Reported measurements

As measured, Al (298 K) is found to have a volume thermal expansion coefficient of 70.5 10⁻⁶/K.
RbBr (Fm-3m, NaCl type, 298 K) was studied experimentally, and its volume thermal expansion coefficient equals 114 10⁻⁶/K.
As measured, CaCO3 (R-3c, calcite, 298 K) is found to have a volume thermal expansion coefficient of 16.48 10⁻⁶/K.
As measured, NH4Cl (solid, mean over range, 78 to 195 K) is found to have a volume thermal expansion coefficient of 90 10⁻⁶/K.
As measured, PbI2 (mean over range, 293 to 423 K) is found to have a volume thermal expansion coefficient of 108 10⁻⁶/K.
As measured, Fe3O4 (Fd-3m, powder, spinel, 298 to 1100 K) is found to have a volume thermal expansion coefficient of 39 10⁻⁶/K.
As measured, Cs2S2O6 (hexagonal, 293 K) is found to have a volume thermal expansion coefficient of 138.2 10⁻⁶/K.
Fe3O4 (magnetite, 298 K) was studied experimentally, and its volume thermal expansion coefficient equals 37.1 10⁻⁶/K.